Values from experiment

When W (at 550 nm) is measured, the reflectance is 51 %. When Rh (film, at 2000 nm, vacuum-sublimed surface) is measured, the reflectance is 90.5 %. Researchers measured UO2 (Fm-3m, at 540 nm, uraninite) and found that its reflectance is 16 %. Researchers measured Cu (white light (3050 K source), relative to pyrite 54.5%, 298 K) and found that its reflectance is 81.2 %.